Reported measurements

formula	unit cell (measured)
TiAl2 (I41/amd, HfGa2 type)	a = 3.976 Å, c = 24.36 Å